The valence and conduction bands of B₁₂As₂ are separated by approximately 3.47 eV.

ZrB₁₂ is a metal, with no band gap.